As measured, TeO2 (powder, paratellurite (tetragonal)) is found to have a pressure derivative of the bulk modulus of 5.8.